Measured properties

Experiment gives ZnSe (cubic) an electronic permittivity of 5.4. Experiments find that LiI (from n squared) has an electronic permittivity of 3.8. Experiments find that SiC (P63mc, 6H, index squared extrapolated to zero photon energy, in the basal plane) has an electronic permittivity of 6.5. Experiment gives GaP0.25As0.75 (87 K) an electronic permittivity of 10.